Values from experiment

compound	melting point (measured) [°C]
AlCl3 (under pressure, above its listed boiling point)	192
Cs1.1Sn1.9Bi7.9Se14 (congruent)	669
MgCl2(H2O)6 (incongruent (peritectic))	117
PtSnSe	1109.1